Consider Bi2Se3, which has a band gap of about 0.27 eV.

BaBi2Nb2O9 is characterized by a band gap of around 3.3 eV.

BiMn2O5 is known to have a band gap of 1.2 eV.

For Bi2K, the band gap is zero.